Values from experiment

| compound | magnetic order, measured |
|---|---|
| Sr11La3Cu24O41 | antiferromagnetic |
| Y3Fe5O12 | ferrimagnetic |
| HoVO4 (hyperfine-enhanced Ho nuclear spin ordering) | antiferromagnetic |
| MnAl (τ (tetragonal)) | ferromagnetic |
| UCo0.5Sb2 | ferromagnetic |
| MnAl (P4/mmm, film, L1_0) | ferromagnetic |
| NiMn2O4 (cubic spinel) | ferrimagnetic |
| La2CuO4 (order of Cu moments) | antiferromagnetic |
| FeCo (both atomically ordered and disordered states) | ferromagnetic |
| PrGa2 (P6/mmm, AlB2 type) | antiferromagnetic |
| Fe(OH)CrO4 | antiferromagnetic |
| MnS (alabandite) | antiferromagnetic |
| PrMg2 (Fd-3m, C15 Laves phase) | ferromagnetic |
| LuMnO3 (hexagonal) | antiferromagnetic |
| Ca2RuO4 | antiferromagnetic |
| Fe2O3 (R-3c, hematite (α), below 260 K; weakly ferrimagnetic above) | antiferromagnetic |
| Cr (incommensurate) | antiferromagnetic |
| CoGeO3 (Pbca, orthopyroxene) | antiferromagnetic |
| NiO (at low temperatures) | antiferromagnetic |
| FeCl2 (hexagonal layered) | antiferromagnetic |
| KMnF3 (powder, G-type) | antiferromagnetic |
| GdB4 | antiferromagnetic |
| Ce3Al11 (modulated moment) | antiferromagnetic |
| Sc2FeRu4RhB2 | antiferromagnetic |